Experimental results

Experiments find that Nd3Sr6Cu6O17 (orthorhombic) has a unit cell of a = 3.755 Å, b = 11.488 Å, c = 20.098 Å. Experiment gives Ho5B2C5 (tetragonal) a unit cell of a = 8.034 Å, c = 10.81 Å. Experiments find that NaAlO2 (tetragonal) has a unit cell of a = 5.32 Å, c = 7.05 Å. Experiments find that SiO2 (stishovite) has a unit cell of a = 4.179 Å, c = 2.665 Å. Experiment gives ZrIr2 (Fd-3m, C15) a unit cell of a = 7.36 Å. Experiments find that NH4AlF4 (I4/mcm, powder, β) has a unit cell of a = 11.639 Å, c = 12.66 Å. Experiments find that NaBeSi3O7(OH) (epididymite) has a unit cell of a = 12.66 Å, b = 7.34 Å. Experiment gives KNbO3 (Pm-3m, cubic perovskite) a unit cell of a = 4.007 Å. Experiments find that Sr14AlSb11 (tetragonal, 130 K) has a unit cell of a = 17.493 Å, c = 23.48 Å. Experiment gives Al2(UO2)3(PO4)2(OH)6(H2O)10 (phuralumite) a unit cell of a = 13.87 Å, b = 20.79 Å, c = 9.38 Å. Experiments find that MnCO3 (R-3c, G0_1 type) has a unit cell of c = 15.74 Å. Experiments find that Cs2MgCl4 (β-K2SO4 type) has a unit cell of a = 9.777 Å, b = 7.514 Å, c = 13.234 Å. Experiments find that CsCdNdTe3 (orthorhombic) has a unit cell of a = 4.573 Å, b = 16.75 Å, c = 11.967 Å. Experiment gives In2Sb4Te3 a unit cell of a = 4.394 Å, b = 4.204 Å, c = 3.543 Å. Experiment gives Cu3Ti (β) a unit cell of a = 5.16 Å, b = 4.35 Å, c = 4.53 Å. Experiments find that TbOOH (P-421m, tetragonal) has a unit cell of a = 5.623 Å, c = 5.498 Å.